Laboratory data

| formula | Néel temperature [K], measured |
|---|---|
| CePtSn (orthorhombic, CeNiSn type) | 7.5 |
| Cr (Im-3m, α, bcc, spin-density wave) | 312 |
| La2CuO4 (orthorhombic, approximate, three-dimensional order) | 295 |
| CaTi0.20Fe0.80O2.60 | 543 |
| Li2IrO3 (C2/m, approximate) | 15 |
| LaTiO3 (perovskite, stoichiometric, approximate) | 140 |
| CeSb0.92Te0.05 (Fm-3m, rocksalt) | 3.75 |
| Ru2MnGe | 316 |
| Ho0.9Dy0.1 (onset of helical order) | 135 |
| Fe2TeO6 (powder) | 209 |
| GdBa2Cu3O7 (orthorhombic 123, Gd spin ordering; oxygen content given only as 6+delta) | 2.22 |
| CrSb (hexagonal layer) | 723 |
| HoCo4B4 | 1.91 |
| Nd0.5Bi0.5MnO3 (Pnma, polycrystal, orthorhombic perovskite) | 67 |
| Mn0.5Fe0.5Ge (P213, B20, helimagnetic ordering) | 185 |
| CePdSi2 (Cmcm, CeNiSi2 type) | 7 |
| Tm (P63/mmc, hcp) | 58 |
| RbO2 (approximate) | 15 |
| Eu | 91 |
| LaFeO3 (Pnma, distorted perovskite, canted antiferromagnet with weak ferromagnetism) | 743 |
| ErCu6Al6 (I4/mmm, ThMn12 type) | 2.6 |
| SrTb2O4 (incommensurate order, one Tb site only) | 4.28 |
| DyBa2Cu3O7 (orthorhombic, Dy sublattice, approximate) | 1 |
| HoBi (Fm-3m, NaCl type) | 6.7 |
| NiO (f.c.c., weighted mean of several measurement methods) | 515 |
| Fe2O3 (hematite) | 950 |
| FeOCl (Pmmn, FeOCl type, orthorhombic at room temperature) | 82 |
| CuBr2(H2O)2 | 6 |
| MnSb2S4 (C2/m, monoclinic) | 25 |
| MnTiO3 (I) | 64.04 |
| Mn0.9Fe0.1Si (P213, B20, helimagnetic ordering temperature) | 6.8 |
| CsCoBr3 (P63/mmc) | 28 |